Reported measurements

Xe (solid) | experimental | Grüneisen parameter 2.9
MgAl5.2O8.8 (Fd-3m, spinel, 298 K) | experimental | Grüneisen parameter 1.56
Pb (close-packed) | experimental | Grüneisen parameter 2.7
Sb (at normal volume (V/V0 = 1)) | experimental | Grüneisen parameter 0.86
NaBr | experimental | Grüneisen parameter 1.65
Fe2SiO4 (600 K) | experimental | Grüneisen parameter 1.13
Mg2SiO4 (Fd-3m, spinel, from thermochemical data) | experimental | Grüneisen parameter 1.2
NaCl | experimental | Grüneisen parameter 1.58